In the laboratory, CaZn2(PO4)2(H2O)2 (parascholzite) shows a monoclinic angle β of 106.45 °.
According to lab measurements, Fe3(PO3OH)4(H2O)4 (P21/n setting) has a monoclinic angle β of 90.84 °.
According to lab measurements, HfO2 (baddeleyite) has a monoclinic angle β of 99.18 °.
According to lab measurements, CsTaO3 (monoclinic) has a monoclinic angle β of 105 °.
In the laboratory, AlSeI (monoclinic) shows a monoclinic angle β of 94 °.
In the laboratory, TlInGeSe4 (monoclinic) shows a monoclinic angle β of 96.037 °.
According to lab measurements, ZrS3 (ZrSe3 type, variant A) has a monoclinic angle β of 97.28 °.
In the laboratory, Ag2S (acanthite, monoclinic) shows a monoclinic angle β of 99.58 °.
According to lab measurements, RbMnF4 (monoclinic, 298 K) has a monoclinic angle β of 90.443 °.
According to lab measurements, Zn5(CO3)2(OH)6 (hydrozincite) has a monoclinic angle β of 95.5 °.
In the laboratory, Mg3Si2O5(OH)4 (orthochrysotile) shows a monoclinic angle β of 90 °.
According to lab measurements, ThTi2O6 (synthetic, calcined hydroxides) has a monoclinic angle β of 118.79 °.
According to lab measurements, Cs2U2O7 (β) has a monoclinic angle β of 113.8 °.
According to lab measurements, BaCa(CO3)2 (barytocalcite) has a monoclinic angle β of 106 °.
In the laboratory, K4Ge4Se10 (monoclinic, second modification, 100 K) shows a monoclinic angle β of 94.508 °.
In the laboratory, PbBi4S7 (monoclinic) shows a monoclinic angle β of 92.19 °.
In the laboratory, (NH4)3HP4O12(H2O)1 shows a monoclinic angle β of 90.67 °.
According to lab measurements, CaBe2P2O8 (hurlbutite) has a monoclinic angle β of 90 °.
In the laboratory, PbTeO3 (monoclinic) shows a monoclinic angle β of 106 °.
According to lab measurements, HfO2 (monoclinic baddeleyite, 298 K) has a monoclinic angle β of 99.35 °.
According to lab measurements, Ba2Zn3P10O30 has a monoclinic angle β of 99.65 °.
According to lab measurements, NaV(HPO4)2 has a monoclinic angle β of 90.07 °.
In the laboratory, Fe2Al4Si2O10(OH)4 (chloritoid) shows a monoclinic angle β of 101.6 °.
In the laboratory, CsYb(SO4)2(H2O)4 shows a monoclinic angle β of 94.4 °.